composition, source, refractive index
"NH4H2PO4 (at 656.3 nm, tetragonal, in the basal plane)", experimental, 1.5212
"As2O3 (at 589 nm, claudetite, least principal value)", experimental, 1.871
"ZrSiO4 (at 589 nm, zircon, least principal value)", experimental, 1.926
"ZnTe (F-43m, at 633 nm, zincblende)", experimental, 2.99
"NaClO4 (at 589 nm, anisotropic crystal)", experimental, 1.4617
"C (Fd-3m, at 25000 nm, diamond)", experimental, 2.38
"ZnCl2 (I-42d, at 589 nm, α, in the basal plane)", experimental, 1.687
"KMgCl3(H2O)6 (at 589 nm, carnallite, natural, New Mexico, middle principal value)", experimental, 1.474